[experimental] MoC0.54 (α, orthorhombic, computed per mole of metal atoms only, calorimetric): Debye temperature = 473 K